Measurements on Si3N4 yield a Debye temperature of 1150 K.

Measurements on V (mostly from low-temperature calorimetry) yield a Debye temperature of 380 K.

Measurements on Cu (from elastic data at 290 K, elastic, 290 K) yield a Debye temperature of 342 K.

By experiment, one obtains for Sn17Zn7P22I8 (inverse clathrate, fit with two additional Einstein modes, calorimetric) a Debye temperature of 240 K.